Reported measurements

When NaNO2 (III, 299 K) is measured, the unit cell is a = 3.56 Å, b = 5.563 Å, c = 5.384 Å.
When Zr2InN (211 MAX phase) is measured, the unit cell is a = 3.27 Å, c = 14.83 Å.
Researchers measured UAlFe (P63/mmc, MgZn2 type (C14)) and found that its unit cell is a = 5.216 Å, c = 8.13 Å.
When Co21W2B6 (Fm-3m, Cr23C6 type (tau)) is measured, the unit cell is a = 10.506 Å.
Researchers measured Ca9.983(PO4)6Cl1.966 (apatite, monoclinic, unique axis c) and found that its unit cell is a = 9.643 Å, b = 19.279 Å, c = 6.766 Å.
When PbZrO3 (cubic perovskite, 520 K) is measured, the unit cell is a = 4.161 Å.
When (Co(OH)2)3(H2O)2 (P-31m, α) is measured, the unit cell is a = 5.4 Å, c = 8.07 Å.
When V2O3 (R-3c, corundum, metallic phase) is measured, the unit cell is a = 4.952 Å, c = 14.003 Å.